Reported measurements

## GdNi2 (Fd-3m, MgCu2 type, 0 K)
Lab-measured results
saturation magnetisation: 1.696 T

## Ca2.5Bi0.5Fe3.75V1.25O12 (garnet)
Lab-measured results
saturation magnetisation: 0.0609 T

## Fe3O4 (film, oxidised evaporated iron film, initially annealed at 1000 C)
Lab-measured results
saturation magnetisation: 0.48 T

## (MnO)63.5(Fe2O3)36.5
Lab-measured results
saturation magnetisation: 0.32 T

## Fe0.452Ni0.548
Lab-measured results
saturation magnetisation: 1.5 T

## Fe0.513Co0.487 (50Fe-50Co by weight)
Lab-measured results
saturation magnetisation: 2.46 T

## NiMn0.02Fe1.9O4 (polycrystal, approximate, corrected to X-ray density)
Lab-measured results
saturation magnetisation: 0.323 T

## Fe (Im-3m, bcc, small applied field, 835 K)
Lab-measured results
saturation magnetisation: 1.51 T

## MnBi (P63/mmc, film, NiAs-type low-temperature phase, c-axis textured film, composition Mn52Bi48)
Lab-measured results
saturation magnetisation: 0.78 T

## Y2.6Sm0.4Fe3.8Ga1.2O12 (film, garnet)
Lab-measured results
saturation magnetisation: 0.024 T

## Nd2Fe17N3 (R-3m, Th2Zn17 type, nitrogen content slightly below 3)
Lab-measured results
saturation magnetisation: 1.6 T

## Mg0.45Mn0.78Fe1.77O4 (spinel, saturation flux density)
Lab-measured results
saturation magnetisation: 0.36 T